Laboratory data

CsI | measured | melting point 890 K
Al (approximate) | measured | melting point 930 K
Cd3P2 (P42/nmc, tetragonal) | measured | melting point 1015 K
LaTe (cubic, column does not distinguish melting from decomposition) | measured | melting point 1998 K